YbPdCu4
Band-gap energy: 0 eV

ytterbium (Yb)
Band-gap energy: 0 eV

YbPd
Band-gap energy: 0 eV

ytterbium monoarsenide (YbAs)
Band-gap energy: 0 eV